Reported measurements

Na (Im-3m, bcc, 5 K) was studied experimentally, and its unit cell equals a = 4.23 Å.